When Si3N4 (P31c, nierite (α)) is measured, the unit cell is a = 7.74 Å, c = 5.61 Å.
When KAlSi3O8 (potassium feldspar, monoclinic) is measured, the unit cell is a = 8.59 Å, b = 12.99 Å, c = 7.19 Å.
Researchers measured Fe3Al (small bcc-type subcell, half the ordered cubic cell edge) and found that its unit cell is a = 2.896 Å.
When YBa2Cu3O6.864 (ceramic, orthorhombic) is measured, the unit cell is a = 3.82 Å, b = 3.88 Å, c = 11.68 Å.
When Cs3ThF7 (Fm-3m, cubic) is measured, the unit cell is a = 10.04 Å.
When YBa2Cu3O7 is measured, the unit cell is a = 3.824 Å, b = 3.888 Å, c = 11.69 Å.
When NH4IO3 (NaIO3 type, orthorhombic) is measured, the unit cell is a = 6.41 Å, b = 6.38 Å, c = 9.25 Å.
When Fe3GeC0.45 (Pm-3m, cubic CaTiO3 type) is measured, the unit cell is a = 3.657 Å.
When Ba(Fe0.5Mo0.5)O2.75 (perovskite, (NH4)3FeF6 type) is measured, the unit cell is a = 8.08 Å.
Researchers measured Na6NpO6 (hexagonal) and found that its unit cell is a = 5.78 Å, c = 16 Å.
Researchers measured NpSb (Fm-3m, NaCl type) and found that its unit cell is a = 6.249 Å.
Researchers measured TiAl (P4/mmm, γ, L1_0, face-centred tetragonal cell) and found that its unit cell is a = 4.005 Å, c = 4.07 Å.